Co (bcc) by measurement -> magnetic order ferromagnetic
PrFe4As12 (Im-3, filled skutterudite) by measurement -> magnetic order ferromagnetic
SmMn6Ge6 by measurement -> magnetic order ferromagnetic
HoCu6Al6 (I4/mmm, ThMn12 type) by measurement -> magnetic order antiferromagnetic
CuCr2Te4 (spinel) by measurement -> magnetic order ferromagnetic
La2CuO4 (three-dimensional order, depends on oxygen stoichiometry) by measurement -> magnetic order antiferromagnetic
NdNi2Ge2 by measurement -> magnetic order antiferromagnetic
Gd2Fe14B (tetragonal) by measurement -> magnetic order ferrimagnetic
Gd0.21Fe0.711Co0.079 (film, 20 nm film between Ta layers) by measurement -> magnetic order ferrimagnetic
MnI2 (P-3m1, trigonal, helical) by measurement -> magnetic order antiferromagnetic
GdBa2Cu3O7 (Gd moment ordering, oxygen content 7-δ) by measurement -> magnetic order antiferromagnetic
Fe2TiO4 (Fd-3m, inverse spinel, weakly ferrimagnetic) by measurement -> magnetic order ferrimagnetic
LaOFeAs (undoped) by measurement -> magnetic order antiferromagnetic
FeBO3 (canted spins) by measurement -> magnetic order antiferromagnetic
KFeF3 (cubic perovskite) by measurement -> magnetic order antiferromagnetic
Cr3S4 (monoclinic) by measurement -> magnetic order antiferromagnetic
DyEr3 (spiral or helical, 4.2 K) by measurement -> magnetic order antiferromagnetic
Fe3S4 (NiAs-type) by measurement -> magnetic order ferrimagnetic
Fe3Ga (cubic) by measurement -> magnetic order ferromagnetic
LaMnO3 (perovskite, A-type, stoichiometric) by measurement -> magnetic order antiferromagnetic
Pr0.5Ca0.5CoO3 (below 5 K, low-spin Co state) by measurement -> magnetic order ferromagnetic
TbO2 (Fm-3m) by measurement -> magnetic order antiferromagnetic
Mn27Si47 (incommensurate spiral, itinerant, possible second-phase effects) by measurement -> magnetic order antiferromagnetic
URhGe (Pnma, TiNiSi type) by measurement -> magnetic order ferromagnetic